[measured] TiC (ceramic, cubic): thermal conductivity = 17.2 W/(m K)